Experimental results

NaNO2 | measured | density 2.15 g/cm³
Be3Al2Si6O18 (beryl, synthetic, pink core and green rind, probably Cr and Mn doped) | measured | density 2.66 g/cm³
CuInSe2 (I-42d, chalcopyrite) | measured | density 5.77 g/cm³
CaZrSi3O9(H2O)3 (R32, calciohilairite, calculated from X-ray cell) | measured | density 2.74 g/cm³